Experimental results

compound & method & unit cell \\
\hline
LiSb5.667S9 (triclinic pavonite homologue N=4) & experiment & a = 4.09 Å, b = 6.68 Å, c = 14.7 Å \\
Ar (cF4, 4.2 K) & experiment & a = 5.31 Å \\
LiZn2Mo3O8 (R-3m, rhombohedral) & experiment & a = 5.81 Å \\
C (cubic, 300 K) & experiment & a = 3.57 Å \\
PbTe3Cl2 (radhakrishnaite) & experiment & a = 5.71 Å, c = 3.77 Å \\
CuInP2Se6 (trigonal) & experiment & c = 13.34 Å \\
Cr (cI2, 298 K) & experiment & a = 2.88 Å \\
CsClO4 (NaCl type (radical centres), high-temperature form, above about 220 C) & experiment & a = 7.97 Å \\